Experimental results

YbPbBi2S5 (orthorhombic) by measurement -> unit cell a = 19.07 Å, b = 23.7 Å, c = 4.04 Å